In the laboratory, RbCa2NaNb4O13 (P4/mmm) shows a unit cell of a = 3.87 Å, c = 18.894 Å.